{"formula": "TiAl (P4/mmm, γ, L1_0, at 50 at.% Al)", "source": "lab-measured", "unit cell": "a = 4 Å"}
{"formula": "Nb6I11", "source": "lab-measured", "unit cell": "a = 11.3 Å, b = 15.31 Å, c = 13.56 Å"}
{"formula": "Ni2.07Mn0.93Ga (5M modulated martensite, orthorhombic, average cell of incommensurately modulated structure, Immm(00γ)s00, 220 K)", "source": "lab-measured", "unit cell": "a = 4.22 Å, b = 5.55 Å, c = 4.19 Å"}
{"formula": "NaCl (Fm-3m, powder, NaCl type, 302 K)", "source": "lab-measured", "unit cell": "a = 5.64 Å"}
{"formula": "Lu10Ni9In20 (Ho10Ni9In20 type)", "source": "lab-measured", "unit cell": "a = 13.15 Å, c = 8.99 Å"}
{"formula": "Al (cubic, 300 K)", "source": "lab-measured", "unit cell": "a = 4.05 Å"}
{"formula": "FeGa3 (tP16)", "source": "lab-measured", "unit cell": "a = 6.26 Å, c = 6.56 Å"}
{"formula": "TiAs (P63/mmc, B8_1, high temperature phase)", "source": "lab-measured", "unit cell": "a = 3.65 Å, c = 6.11 Å"}
{"formula": "CaCr2O4 (orthorhombic, natural inclusion in diamond, minor Fe, V, Ti impurities)", "source": "lab-measured", "unit cell": "b = 9.02 Å"}
{"formula": "PrNiSi2 (CeNiSi2 type)", "source": "lab-measured", "unit cell": "a = 4.13 Å, b = 16.47 Å, c = 4.03 Å"}
{"formula": "K3SiF7 (P4/mbm, K3SiF7 type)", "source": "lab-measured", "unit cell": "a = 7.74 Å, c = 5.56 Å"}
{"formula": "ZnAl2Te4 (defect chalcopyrite (uncertain), 298 K)", "source": "lab-measured", "unit cell": "c = 12.05 Å"}
{"formula": "AuAl2 (face-centred cubic)", "source": "lab-measured", "unit cell": "a = 6 Å"}
{"formula": "Cu2ZnSiTe4 (tetragonal)", "source": "lab-measured", "unit cell": "a = 5.97 Å"}
{"formula": "Ca3Sc2Si3O12 (Ia-3d, garnet)", "source": "lab-measured", "unit cell": "a = 12.25 Å"}
{"formula": "WC0.72 (Fm-3m, γ, cubic B1)", "source": "lab-measured", "unit cell": "a = 4.24 Å"}
{"formula": "ErTiO3 (orthorhombic)", "source": "lab-measured", "unit cell": "a = 5.32 Å, b = 5.66 Å, c = 7.61 Å"}
{"formula": "Yb2O3 (cubic)", "source": "lab-measured", "unit cell": "a = 10.43 Å"}
{"formula": "S (face-centred orthorhombic)", "source": "lab-measured", "unit cell": "a = 10.47 Å"}
{"formula": "Na2B4O7 (triclinic cell, 295 K)", "source": "lab-measured", "unit cell": "a = 6.54 Å, b = 8.62 Å, c = 10.49 Å"}
{"formula": "Cu2NiSnSe4 (cubic)", "source": "lab-measured", "unit cell": "a = 5.71 Å"}
{"formula": "TiGe2 (TiSi2 type (C54))", "source": "lab-measured", "unit cell": "a = 8.59 Å, b = 5.03 Å, c = 8.86 Å"}
{"formula": "Zn2In2S5 (hexagonal, polytype IIa)", "source": "lab-measured", "unit cell": "c = 30.85 Å"}
{"formula": "Na3LaSi6O15(H2O)2.25", "source": "lab-measured", "unit cell": "a = 7.42 Å, b = 31.01 Å, c = 7.15 Å"}